Experiment gives KCl (for Tl, 823 to 1003 K) a diffusion prefactor D0 of 2 cm²/s.